PuAl2 is a metal, with no gap.

Plutonium monocarbide (PuC) is metallic, so its gap is 0 eV.